Measured properties

Measurements on Al0.14Ga0.86N (film, with Au) yield a Schottky barrier for electrons of 1.3 eV.
Measurements on Si (n-type, before heat treatment, with Al) yield a Schottky barrier for electrons of 0.68 eV.
Measurements on Si (n-type, approximate, with Cr) yield a Schottky barrier for electrons of 0.57 eV.
By experiment, one obtains for Si (n-type, with Pt) a Schottky barrier for electrons of 0.81 eV.